Laboratory data

- LiNbO3 (at 633 nm, trigonal (3m), r22, clamped): Pockels coefficient (experimental) 3.4 pm/V
- NH4H2PO4 (r63, clamped, magnitude only): Pockels coefficient (experimental) 5.5 pm/V
- LiNbO3 (at 546 nm, effective linear coefficient r_c): Pockels coefficient (experimental) 17 pm/V
- KNbO3 (orthorhombic perovskite (mm2), r13): Pockels coefficient (experimental) 28 pm/V
- CsH2AsO4 (at 550 nm, r63, unclamped (DC voltage)): Pockels coefficient (experimental) 18.6 pm/V
- BaTiO3 (tetragonal, r51, unclamped): Pockels coefficient (experimental) 1640 pm/V
- Ba2NaNb5O15 (at 633 nm, orthorhombic, r13, at 100 MHz): Pockels coefficient (experimental) 7 pm/V
- NH4H2PO4 (at 546 nm, tetragonal (-42m), r41): Pockels coefficient (experimental) 23.76 pm/V